- YBa2Cu3O6 (stated for YBa2Cu3O6+x with x < 0.2): magnetic order (measured) antiferromagnetic
- O2 (solid): magnetic order (measured) antiferromagnetic
- NpN (NaCl type): magnetic order (measured) ferromagnetic
- PbCrO3 (perovskite): magnetic order (measured) antiferromagnetic
- PrMnO3 (Pnma, orthorhombic perovskite, A-type): magnetic order (measured) antiferromagnetic
- Ni0.75Zn0.25Fe2O4 (spinel): magnetic order (measured) ferrimagnetic
- TbCuGe2 (Cmcm, CeNiSi2 type): magnetic order (measured) antiferromagnetic
- ZnFe2O4 (Fd-3m, spinel): magnetic order (measured) antiferromagnetic
- CsCoCl3(H2O)2 (canted spins, metamagnetic in applied field): magnetic order (measured) antiferromagnetic
- Mn4N (perovskite structure): magnetic order (measured) ferrimagnetic
- CaMnO3 (G-type with weak ferromagnetic component): magnetic order (measured) antiferromagnetic
- Sc3In (weak itinerant ferromagnet): magnetic order (measured) ferromagnetic